Measured properties

| compound | magnetic order, measured |
|---|---|
| MnF3 (monoclinic, A-type) | antiferromagnetic |
| Cs2MnCl4 (I4/mmm, tetragonal) | antiferromagnetic |
| CeCu5Au | antiferromagnetic |
| (NH4)2FeCl5(H2O) (incommensurate cycloidal, zero field) | antiferromagnetic |
| Tm (P63/mmc, hcp, 4, 3, 4, 3 structure, 4 K) | ferrimagnetic |
| Tb2(SO4)3(H2O)8 | ferromagnetic |
| TlMnF3 | antiferromagnetic |
| UCuAs2 | ferromagnetic |
| CuF2(H2O)2 (C2/m) | antiferromagnetic |
| La2CuO4 (stoichiometric, insulating) | antiferromagnetic |
| K2CrCl4 | ferromagnetic |
| Fe1.2Co0.8P | ferromagnetic |
| Ca2RuO4 (G-type, A-centred) | antiferromagnetic |
| Nd0.5Sr0.5MnO3 (perovskite, CE-type, charge-ordered) | antiferromagnetic |
| Fe2O3 (hematite (alpha), with weak superimposed ferromagnetism) | antiferromagnetic |
| Fe (film, fcc, ultrathin epitaxial film on Cu(001), up to 14 monolayers) | ferromagnetic |